GeS (SnS type) by measurement -> unit cell b = 3.649 Å
CdGeP2 (I-42d, chalcopyrite, 298 K) by measurement -> unit cell c = 10.823 Å
CoNiSb (P63/mmc, Ni2In type) by measurement -> unit cell a = 3.995 Å, c = 5.168 Å
Hf2SnN (211 MAX phase) by measurement -> unit cell a = 3.31 Å, c = 14.3 Å
Cu2GeSe3 (tetragonal) by measurement -> unit cell c = 5.474 Å
MnAs (P63/mmc, B8_1, phase stable up to 27 C) by measurement -> unit cell a = 3.722 Å, c = 5.702 Å
Ba3Dy(PO4)3 (I-43d, powder, eulytite) by measurement -> unit cell a = 10.46 Å
BaI2 (P-62m, powder, anti-Fe2P type, high-pressure form) by measurement -> unit cell a = 9.147 Å, c = 5.173 Å
CaMg2Ni9 (R-3m, PuNi3 type) by measurement -> unit cell a = 4.905 Å, c = 23.787 Å
FeO (Fm-3m, rock salt, 160 K) by measurement -> unit cell a = 4.292 Å
BaFe12O19 (P63/mmc, film, M-type hexaferrite, film on (0001) sapphire, Fe2O3 also present, 298 K) by measurement -> unit cell a = 5.936 Å, c = 23.297 Å
NpCl3 (hexagonal) by measurement -> unit cell a = 7.405 Å, c = 4.27 Å
ErAu2 (I4/mmm, MoSi2 type) by measurement -> unit cell a = 3.662 Å, c = 8.92 Å
Pb4Cu4Cl8(OH)8(H2O) (I4/mmm, cumengeite, 298 K) by measurement -> unit cell a = 15.2 Å
Al8.9Cu2.1Gd3 (Al11La3 type) by measurement -> unit cell a = 4.24 Å, b = 12.553 Å, c = 9.939 Å
MgSO4(H2O)6 (hexahydrite, 298 K) by measurement -> unit cell a = 10.11 Å, b = 7.212 Å, c = 24.41 Å
Ca(NH2)2 (monoclinic) by measurement -> unit cell a = 7.257 Å, b = 7.243 Å, c = 6.3 Å
Cu3Au (Cu3Au I, 291 K) by measurement -> unit cell a = 3.748 Å
LaMnS3 (powder) by measurement -> unit cell a = 10.35 Å, c = 5.75 Å
Na2BeF4 (P-3m1, trigonal) by measurement -> unit cell a = 5.31 Å, c = 7.08 Å
KPbCr2F9 (orthorhombic KPbCr2F9 type) by measurement -> unit cell a = 9.812 Å, b = 5.412 Å, c = 13.93 Å
Pb3Fe2TeO9 (cubic perovskite) by measurement -> unit cell a = 3.981 Å
Ir (Fm-3m, fcc, 298 K) by measurement -> unit cell a = 3.83 Å
GaTe3 (hexagonal) by measurement -> unit cell a = 6.43 Å, c = 14.2 Å